Measured properties

In the laboratory, CaCO3 (Pnma, aragonite, longer of two distinct C-O distances, for C-O) shows a bond length of 1.2847 Å.
In the laboratory, OsAs2 (Pnnm, marcasite, for As-As) shows a bond length of 2.48 Å.
According to lab measurements, Fe2SiO4 (Fd-3m, spinel, for Fe-O, 293 K) has a bond length of 2.138 Å.
According to lab measurements, SiO2 (P3121, α quartz, two longer bonds of the tetrahedron, for Si-O) has a bond length of 1.62 Å.
In the laboratory, Zr(SO4)2(H2O) (P-1, γ, S(2)-O(5), for S-O) shows a bond length of 1.46 Å.
According to lab measurements, OsSi2 (Cmce, OsSi2 type, for Os-Os, 298 K) has a bond length of 3.046 Å.
In the laboratory, OsTe2 (for Os-Te) shows a bond length of 2.65 Å.
In the laboratory, (NH4)2SbBr6 (Sb(III) site, for Sb-Br) shows a bond length of 2.795 Å.